composition, source, heat of adsorption [eV]
"W (binding energy per H atom, relative to free atom, for H)", lab-measured, 3
"W ((110) face, initial adsorption energy, for K)", lab-measured, 2.8